composition, source, Vickers hardness [kgf/mm²]
Ni80P20 (amorphous), experimental, 590
Mo0.901Hf0.099 (186 K), experimental, 494
"Pt0.913Sn0.087 (5.5 wt% Sn, solution-treated)", experimental, 210
Pt60Ni15P25 (amorphous), experimental, 400
"Re (P63/mmc, hcp (A3), annealed)", experimental, 200
"BeO (ceramic, 99.5% BeO)", experimental, 1200
"NbB2 (P6/mmm, AlB2 type)", experimental, 3130
Cu6Sn5 (298 K), experimental, 378
ZrO2 (film), experimental, 1040
"Ti70Cr20Si10 (amorphous, melt-quenched amorphous alloy)", experimental, 590
"Al2O3 (specific gravity 3.8, not fully dense)", experimental, 2200
AlN, experimental, 1200